Researchers measured W (β, cubic) and found that its unit cell is a = 5.051 Å.

Researchers measured CaS2O3(H2O)6 and found that its unit cell is a = 5.76 Å, b = 7.09 Å, c = 10.66 Å.

When LiMnVF6 (trigonal, LiMnGaF6 type) is measured, the unit cell is a = 8.7 Å, c = 4.651 Å.

When KBr (cubic) is measured, the unit cell is a = 6.57 Å.

When Cu5Ge0.5S4 (calvertite, cubic) is measured, the unit cell is a = 5.337 Å.

Researchers measured AgGaSe2 (I-42d, chalcopyrite) and found that its unit cell is a = 5.973 Å, c = 10.85 Å.

Researchers measured AlO(OH) (boehmite) and found that its unit cell is a = 2.866 Å.

When BaUO3 (perovskite, pseudo-cubic cell) is measured, the unit cell is a = 4.41 Å.

Researchers measured Mg(BH4)2 (P6122, α) and found that its unit cell is a = 10.336 Å, c = 37.089 Å.

When Zn (P63/mmc, hcp) is measured, the unit cell is a = 2.66 Å, c = 4.96 Å.

Researchers measured ErVB4 (YCrB4 type, 298 K) and found that its unit cell is a = 5.957 Å.

Researchers measured LaGa0.62Sn0.32Sb2 (LaSn0.75Sb2 type) and found that its unit cell is a = 4.375 Å, b = 23.009 Å, c = 4.418 Å.

Researchers measured Rh2MnIn (B2, doubled B2 cell, 298 K) and found that its unit cell is a = 6.287 Å.

Researchers measured La2CuO4 (orthorhombic Abma, Abma setting, 298 K) and found that its unit cell is a = 5.406 Å, b = 5.357 Å, c = 13.145 Å.

When Gd4AlSi3 (CrB type) is measured, the unit cell is a = 4.322 Å, b = 10.66 Å, c = 3.866 Å.

When TaSe2 (1T) is measured, the unit cell is a = 3.477 Å, c = 6.272 Å.

When Al2O3 (γ) is measured, the unit cell is a = 7.924 Å.

When Mn2U (Fd-3m, Cu2Mg type (C15)) is measured, the unit cell is a = 7.16 Å.

When PdSbTe (cobaltite type) is measured, the unit cell is a = 6.533 Å.

When Cs2(AuI2)(AuBr4) (I4/mmm, powder, tetragonal distorted perovskite) is measured, the unit cell is a = 7.849 Å, c = 11.407 Å.

Researchers measured Ba5(OsO5)3Cl (P63cm, apatite) and found that its unit cell is a = 10.928 Å, c = 7.824 Å.

Researchers measured PuGa2 (P6/mmm, AlB2 type) and found that its unit cell is a = 4.246 Å, c = 4.119 Å.

When ZrCd2 (fcc) is measured, the unit cell is a = 4.377 Å.

Researchers measured FeAs2 (marcasite) and found that its unit cell is c = 2.86 Å.